Laboratory data

- TiTe2 (P-3m1, CdI2 type): unit cell (experimental) a = 3.764 Å
- Mg3Sb2 (α, hP5): unit cell (experimental) a = 4.58 Å
- CuInTe2 (I-42d, chalcopyrite, 300 K): unit cell (experimental) a = 6.17 Å
- NdO0.85F1.3 (P4/nmm, tetragonal PbFCl type): unit cell (experimental) a = 3.999 Å, c = 5.704 Å
- YBa2Cu3O7 (orthorhombic, 298 K): unit cell (experimental) a = 3.823 Å, b = 3.886 Å, c = 11.681 Å
- CuTe2 (Pa-3, pyrite, synthesized under high pressure): unit cell (experimental) a = 6.605 Å
- CdHo (Pm-3m, CsCl type, 298 K): unit cell (experimental) a = 3.701 Å
- Cu2FePbSe4 (orthorhombic): unit cell (experimental) a = 7.676 Å, b = 6.691 Å, c = 6.355 Å